## La1.83Sr0.17CuO4 (I4/mmm, powder, K2NiF4 type, tetragonal)
Experimental results
unit cell: a = 3.781 Å, c = 13.232 Å

## PbF2 (Fm-3m, powder, CaF2 type, 310 K)
Experimental results
unit cell: a = 5.942 Å

## BaSiO3 (pseudowollastonite, hexagonal)
Experimental results
unit cell: a = 7.5 Å, c = 10.58 Å

## AlAs
Experimental results
unit cell: a = 5.63 Å

## Ce0.245In0.26Au0.495 (Im-3m, powder, W type, disordered cubic subcell, annealed at 500 C)
Experimental results
unit cell: a = 3.544 Å

## Li2GeO3 (orthorhombic)
Experimental results
unit cell: b = 9.625 Å, c = 4.815 Å

## Fe(OH)2 (P-3m1, brucite type)
Experimental results
unit cell: a = 3.258 Å, c = 4.605 Å

## Nb79.8Sn20.2 (Pm-3n, polycrystal, β-W structure (A15), hot-pressed and annealed; nominal composition inferred from lattice parameter, 298 K)
Experimental results
unit cell: a = 5.283 Å

## AgCd (P63/mmc, hcp, 298 K)
Experimental results
unit cell: a = 2.971 Å, c = 4.828 Å

## MnAs (P63/mmc, NiAs type, 298 K)
Experimental results
unit cell: a = 3.722 Å, c = 5.702 Å

## RhSi (P213, B20)
Experimental results
unit cell: a = 4.673 Å

## CuPd (CsCl type)
Experimental results
unit cell: a = 2.994 Å

## PrOBr (P4/nmm, PbFCl type)
Experimental results
unit cell: a = 4.071 Å, c = 7.487 Å

## NbN0.79 (γ, tetragonal)
Experimental results
unit cell: a = 4.386 Å, c = 4.335 Å

## BaTiO3 (perovskite, cubic or pseudocubic perovskite cell)
Experimental results
unit cell: a = 4.012 Å

## AgNd3SiSe7 (hexagonal)
Experimental results
unit cell: a = 10.602 Å, c = 5.988 Å

## Al(UO2)2(PO4)2(OH)(H2O)8 (threadgoldite, monoclinic)
Experimental results
unit cell: b = 9.847 Å

## Tm2WO6
Experimental results
unit cell: a = 11.25 Å, b = 5.292 Å, c = 7.537 Å

## Mg2SiO4 (wadsleyite)
Experimental results
unit cell: a = 5.692 Å, b = 11.46 Å, c = 8.253 Å

## ZrGe2 (orthorhombic)
Experimental results
unit cell: a = 3.808 Å, b = 15.04 Å, c = 3.768 Å

## Li4PuO5 (tetragonal)
Experimental results
unit cell: a = 6.677 Å, c = 4.421 Å

## In (tetragonal, 293 K)
Experimental results
unit cell: a = 4.599 Å, c = 4.947 Å

## FeP4 (orthorhombic high-pressure (p), 298 K)
Experimental results
unit cell: a = 5.005 Å, b = 10.212 Å, c = 5.53 Å

## (NH4)4CdCl6
Experimental results
unit cell: a = 12.48 Å, c = 15.71 Å